{"formula": "Al0.812Zn0.188 (polycrystal, for Al, 613 to 733 K)", "source": "experimental", "activation energy of diffusion [kJ/mol]": 114}
{"formula": "Au (Fm-3m, fcc, for Au)", "source": "experimental", "activation energy of diffusion [kJ/mol]": 177}
{"formula": "Fe0.81Cr0.19 (polycrystal, for Cr, 1073 to 1673 K)", "source": "experimental", "activation energy of diffusion [kJ/mol]": 217}
{"formula": "FeAl (Pm-3m, B2, approximate composition, for Fe)", "source": "experimental", "activation energy of diffusion [kJ/mol]": 262}
{"formula": "Cr0.111Fe0.259Ni0.630 (polycrystal, for Fe, 1286 to 1536 K)", "source": "experimental", "activation energy of diffusion [kJ/mol]": 276}
{"formula": "Au0.8Ni0.2 (polycrystal, for Ni)", "source": "experimental", "activation energy of diffusion [kJ/mol]": 200}
{"formula": "Mo (chemical diffusion, 0-10 at% Zr, for Zr, 1923 to 2108 K)", "source": "experimental", "activation energy of diffusion [kJ/mol]": 450}
{"formula": "Au0.51Zn0.49 (β', ordered, for Zn, 701 to 923 K)", "source": "experimental", "activation energy of diffusion [kJ/mol]": 145}
{"formula": "Au (dilute, for Au)", "source": "experimental", "activation energy of diffusion [kJ/mol]": 165}
{"formula": "Fe0.9136Si0.0864 (polycrystal, for Fe, 1073 to 1373 K)", "source": "experimental", "activation energy of diffusion [kJ/mol]": 236}
{"formula": "Zr (β, for H)", "source": "experimental", "activation energy of diffusion [kJ/mol]": 35}
{"formula": "Th (Fm-3m, fcc, for H)", "source": "experimental", "activation energy of diffusion [kJ/mol]": 41}
{"formula": "Zr0.90Mo0.10 (polycrystal, for Zr, 1473 to 1773 K)", "source": "experimental", "activation energy of diffusion [kJ/mol]": 205}
{"formula": "Cu (for Cd, 1043 to 1343 K)", "source": "experimental", "activation energy of diffusion [kJ/mol]": 191}
{"formula": "Ca2SiO4 (for Ca)", "source": "experimental", "activation energy of diffusion [kJ/mol]": 230}
{"formula": "Fe (Fm-3m, γ (fcc), for S, 1473 to 1623 K)", "source": "experimental", "activation energy of diffusion [kJ/mol]": 202}